| Crystal | Energy gap (eV) |
|---|---|
| iron arsenide sulfide (FeAsS) | 0.78 |
| potassium dithioferrate | 0.35 |